{"formula": "Ag (polycrystal, 293 K)", "source": "experimental", "bulk modulus [GPa]": 103.4}
{"formula": "CaF2", "source": "experimental", "bulk modulus [GPa]": 74.5}
{"formula": "ZnF2 (adiabatic)", "source": "experimental", "bulk modulus [GPa]": 105.2}
{"formula": "RbCl (Fm-3m, rock salt, from stiffness constants)", "source": "experimental", "bulk modulus [GPa]": 16.22}
{"formula": "LiI (Fm-3m, NaCl structure)", "source": "experimental", "bulk modulus [GPa]": 17.26}
{"formula": "CaO (isothermal, from adiabatic modulus, 1200 K)", "source": "experimental", "bulk modulus [GPa]": 92.3}
{"formula": "Fe2O3", "source": "experimental", "bulk modulus [GPa]": 227}
{"formula": "Fe2SiO4 (isothermal, 600 K)", "source": "experimental", "bulk modulus [GPa]": 129}
{"formula": "Al (Fm-3m, fcc)", "source": "experimental", "bulk modulus [GPa]": 72.8}
{"formula": "Mg2Si", "source": "experimental", "bulk modulus [GPa]": 55}
{"formula": "MgAl2O4 (Fd-3m, spinel, isothermal)", "source": "experimental", "bulk modulus [GPa]": 195}
{"formula": "Mo", "source": "experimental", "bulk modulus [GPa]": 267}
{"formula": "CdGeAs2", "source": "experimental", "bulk modulus [GPa]": 69.7}
{"formula": "Fe (approximate typical value)", "source": "experimental", "bulk modulus [GPa]": 160}
{"formula": "TlCl (Pm-3m, CsCl type, isothermal, 298 K)", "source": "experimental", "bulk modulus [GPa]": 21.2}
{"formula": "Pb0.9765Tl0.0235 (from single-crystal elastic constants, 296 K)", "source": "experimental", "bulk modulus [GPa]": 44.7}
{"formula": "Al2O3 (trigonal)", "source": "experimental", "bulk modulus [GPa]": 253}
{"formula": "Pd (Fm-3m, isothermal, zero pressure)", "source": "experimental", "bulk modulus [GPa]": 189}
{"formula": "C70 (R-3m, rhombohedral (rh), 343 K)", "source": "experimental", "bulk modulus [GPa]": 8.4}
{"formula": "CuMoO4 (P-1, powder, α, second-order Birch-Murnaghan fit, B' fixed at 4)", "source": "experimental", "bulk modulus [GPa]": 67}
{"formula": "EuTe (Fm-3m, 77.6 K)", "source": "experimental", "bulk modulus [GPa]": 35.7}
{"formula": "SiO2 (stishovite, isothermal)", "source": "experimental", "bulk modulus [GPa]": 337}
{"formula": "SrCl2", "source": "experimental", "bulk modulus [GPa]": 36.2}
{"formula": "Nd (polycrystal, 298 K)", "source": "experimental", "bulk modulus [GPa]": 32}
{"formula": "RbI (Fm-3m, rock salt, adiabatic, 300 K)", "source": "experimental", "bulk modulus [GPa]": 10.77}
{"formula": "ZnSe (F-43m, zincblende)", "source": "experimental", "bulk modulus [GPa]": 62.4}
{"formula": "Pt", "source": "experimental", "bulk modulus [GPa]": 278}
{"formula": "Na (athermal values, extrapolated to 0 K, 0 K)", "source": "experimental", "bulk modulus [GPa]": 7.9}
{"formula": "Fe (Im-3m, polycrystal, bcc)", "source": "experimental", "bulk modulus [GPa]": 166}
{"formula": "BaO (6-coordinated)", "source": "experimental", "bulk modulus [GPa]": 66.2}
{"formula": "FeS2 (Pa-3, pyrite, pressure derivative assumed 4, 298 K)", "source": "experimental", "bulk modulus [GPa]": 143}
{"formula": "Ba6Ge25 (clathrate type-IX, 298 K)", "source": "experimental", "bulk modulus [GPa]": 44}